[experimental] HfAl (TlI type): unit cell = c = 4.282 Å